Researchers measured RhSb2 and found that its unit cell is a = 6.604 Å.
Researchers measured ZnAl2Te4 (defect chalcopyrite structure uncertain, 298 K) and found that its unit cell is a = 5.904 Å, c = 12.05 Å.
Researchers measured Tl2Ba2CuO6 (Tl-2201) and found that its unit cell is a = 3.86 Å.
Researchers measured Ba3ZnTa2O9 (ceramic, hexagonal ordered perovskite, sintered 1350 C for 120 h) and found that its unit cell is a = 5.779 Å, c = 7.108 Å.
When Nb3Sn (Pm-3n, A15, cubic, stoichiometric, 298 K) is measured, the unit cell is a = 5.293 Å.
When LaCo5H4.2 is measured, the unit cell is a = 9.455 Å, b = 5.381 Å, c = 3.966 Å.
Researchers measured Nd3AlN (cubic, nitrogen-deficient) and found that its unit cell is a = 4.939 Å.
When AgHoS2 (monoclinic AgYbS2 type) is measured, the unit cell is a = 7.65 Å, b = 7.65 Å, c = 11.99 Å.
When Tl4SnTe3 (tetragonal) is measured, the unit cell is c = 13.044 Å.
Researchers measured Ni3V (tI8) and found that its unit cell is a = 3.55 Å.
When MnAl2O4 (Fd-3m, spinel) is measured, the unit cell is a = 8.202 Å.
When GaS (film, face-centred cubic, as-deposited polycrystalline MOCVD film) is measured, the unit cell is a = 5.4 Å.
When IrSi3 (hexagonal) is measured, the unit cell is c = 6.61 Å.
Researchers measured Cu8GeSe5.1Te0.9 (trigonal, 298 K) and found that its unit cell is a = 7.344 Å, c = 17.991 Å.
Researchers measured SiC (hexagonal polytypes) and found that its unit cell is a = 3.081 Å.
When EuNbO2N (Pm-3m, cubic perovskite) is measured, the unit cell is a = 4.032 Å.